The accepted value for the bandgap of MgSiP2 is about 2.03 eV.

Mg2Ge possesses a bandgap of 0.54 eV.